According to lab measurements, AlAs (at 4000 nm) has a refractive index of 2.867.
According to lab measurements, CuSO4(H2O)7 (at 589 nm, boothite, least principal value) has a refractive index of 1.47.
According to lab measurements, UO2Mo2O7(H2O)3 (at 589 nm, iriginite, greatest principal value) has a refractive index of 1.93.
According to lab measurements, CdSe (at 299792 nm, along c) has a refractive index of 3.2168.